For K₂Hg₃Sn₂S₈, the band gap is approximately 2.4 eV.

For K₂Cr₃As₃, the band gap is zero.